Values from experiment

Q: What piezoelectric coefficient d31 has been measured for CdSe?
A: -3.9 pC/N.

Q: What piezoelectric coefficient d31 has been measured for PbZn0.2933Nb0.5867Ti0.12O3?
A: -148 pC/N.

Q: What piezoelectric coefficient d31 has been measured for NaLiSO4?
A: 0.01 pC/N.

Task: give the experimental result for Ba0.80Pb0.08Ca0.12TiO3 (ceramic, poled ceramic).
Answer: piezoelectric coefficient d31 -35 pC/N

Task: give the experimental result for BaTiO3 (effective, [111]-poled multidomain, 8 um domains, along [111], 298 K).
Answer: piezoelectric coefficient d31 -159 pC/N

Q: What piezoelectric coefficient d31 has been measured for K0.5Na0.5NbO3 (ceramic, poled ceramic, 298 K)?
A: -32 pC/N.

Task: give the experimental result for Pb(Mg0.24Nb0.48Ti0.28)O3 (perovskite, [001]-poled, polydomain, 4mm macroscopic symmetry, 298 K).
Answer: piezoelectric coefficient d31 -569 pC/N

Task: give the experimental result for BaTiO3 (ceramic, tetragonal perovskite, poled).
Answer: piezoelectric coefficient d31 -78 pC/N

Q: What piezoelectric coefficient d31 has been measured for K0.8Na0.2NbO3 (orthorhombic, [001]c-poled multidomain)?
A: -23 pC/N.

Q: What piezoelectric coefficient d31 has been measured for ZnO (298 K)?
A: -5.2 pC/N.

Q: What piezoelectric coefficient d31 has been measured for BaTiO3 (ceramic, magnitude, sign not given; spark plasma sintered, annealed 1200 C, grain size 2.5 um, 5.95 g/cm3)?
A: 51 pC/N.

Task: give the experimental result for BaTiO3 (ceramic, 298 K).
Answer: piezoelectric coefficient d31 -75 pC/N

Task: give the experimental result for BaTiO3 (tetragonal, [111]-poled multidomain, 10 um domains, along [111], 298 K).
Answer: piezoelectric coefficient d31 -140 pC/N

Q: What piezoelectric coefficient d31 has been measured for CdS (hexagonal 6mm, 298 K)?
A: -5.2 pC/N.